{"formula": "HoNi2B2C (I4/mmm, 77 K)", "source": "measured", "elastic constant C66 [GPa]": 151.5}
{"formula": "In (293 K)", "source": "measured", "elastic constant C66 [GPa]": 12.2}
{"formula": "Na2Al2Si3O10(H2O)2 (natrolite, 298 K)", "source": "measured", "elastic constant C66 [GPa]": 41.1}
{"formula": "Ca5(PO4)3F (fluorapatite, natural crystal, 298 K)", "source": "measured", "elastic constant C66 [GPa]": 49.5}
{"formula": "TeO2", "source": "measured", "elastic constant C66 [GPa]": 66.8}
{"formula": "NbO2 (low-temperature phase (distorted rutile), low temperature)", "source": "measured", "elastic constant C66 [GPa]": 57}
{"formula": "LiTaO3 (trigonal)", "source": "measured", "elastic constant C66 [GPa]": 93}
{"formula": "URu2Si2 (80 K)", "source": "measured", "elastic constant C66 [GPa]": 121}
{"formula": "TiO2 (P42/mnm, rutile, 298 K)", "source": "measured", "elastic constant C66 [GPa]": 194.77}
{"formula": "Sn (white, 408 K)", "source": "measured", "elastic constant C66 [GPa]": 21.01}
{"formula": "SiO2 (quartz, 293 K)", "source": "measured", "elastic constant C66 [GPa]": 39.8}
{"formula": "CaF2 (Fm-3m, fluorite)", "source": "measured", "elastic constant C66 [GPa]": 33.8}
{"formula": "Mg0.8Fe0.2SiO3 (orthorhombic (bronzite))", "source": "measured", "elastic constant C66 [GPa]": 77.6}
{"formula": "BaSO4 (barite, 298 K)", "source": "measured", "elastic constant C66 [GPa]": 25.5}
{"formula": "CdS (hexagonal)", "source": "measured", "elastic constant C66 [GPa]": 16.05}
{"formula": "Hf (P63/mmc, hcp, 298 K)", "source": "measured", "elastic constant C66 [GPa]": 52}